- CsNO3 (at 589 nm, along c, 298 K): refractive index (lab-measured) 1.56
- FeAsO4(H2O)2 (at 589 nm, scorodite, middle principal value): refractive index (lab-measured) 1.796